Measured properties

As measured, Tl2Ba2Ca3Cu4O12 (tetragonal) is found to have a superconducting temperature of 105 K. AuSb2 (C2) was studied experimentally, and its superconducting temperature equals 0.58 K. As measured, Bi2Sr2CaCu2O8 (Bi-2212, approximate, nominal composition) is found to have a superconducting temperature of 80 K. As measured, Hg (solid, isotope 203Hg) is found to have a superconducting temperature of 4.146 K.